| Compound | Bandgap (eV) |
|---|---|
| LuCu2Si2 | 0 |
| LaIrSi | 0 |
| CASN (CaAlSiN3) | 4.91 |
| Sm2Mn3Sb4S12 | 1.5 |